Laboratory data

## H2 (solid)
Measured results
melting point: -259.23 °C

## Sb2O3
Measured results
melting point: 656 °C

## RhF6 (approximate, sample thermally unstable)
Measured results
melting point: 70 °C

## CaAl4O7 (C2/c, monoclinic)
Measured results
melting point: 1762 °C

## K2S3
Measured results
melting point: 292 °C

## AlBr3
Measured results
melting point: 98 °C

## MnSiO3
Measured results
melting point: 1274 °C

## W2B
Measured results
melting point: 2770 °C

## Mg(BH4)2
Measured results
melting point: 320 °C

## Si3Br8
Measured results
melting point: 43.3 °C

## CdTe (F-43m, zincblende)
Measured results
melting point: 1100 °C

## Mo2C (β, hexagonal)
Measured results
melting point: 2517 °C

## RhSb3 (Im-3, skutterudite, incongruent, peritectic decomposition temperature)
Measured results
melting point: 900 °C

## Cs0.5K0.5 (minimum of solid-solution melting curve)
Measured results
melting point: -37.5 °C

## SeOF2 (Pca21, orthorhombic)
Measured results
melting point: 15 °C

## LaAg
Measured results
melting point: 835 °C

## TiAg (γTiCu type, incongruent, peritectic)
Measured results
melting point: 1020 °C

## NpF6 (orthorhombic)
Measured results
melting point: 53 °C

## CaCl2
Measured results
melting point: 765 °C

## Ag6HgSiSe6 (orthorhombic, γ-phase, congruent)
Measured results
melting point: 939 °C

## PF2(NCS)
Measured results
melting point: -95 °C

## LaBr3
Measured results
melting point: 782 °C

## ZnBr2 (I41/acd)
Measured results
melting point: 402 °C

## Mg9Sr
Measured results
melting point: 606 °C

## Al6Si2O13 (3/2 mullite)
Measured results
melting point: 1850 °C

## P (black, orthorhombic, approximate)
Measured results
melting point: 610 °C

## RuB (congruent)
Measured results
melting point: 1500 °C

## CaAl2O4 (incongruent)
Measured results
melting point: 1605 °C

## S (monoclinic)
Measured results
melting point: 115.21 °C

## NF3 (solid)
Measured results
melting point: -207 °C

## Na4V2O7
Measured results
melting point: 654 °C

## Na2B4O7 (β, triclinic)
Measured results
melting point: 664 °C